Measured properties

Experiments find that SiC (R3m, 15R, donor, level D1, for N) has a defect level below the conduction band of 34 meV.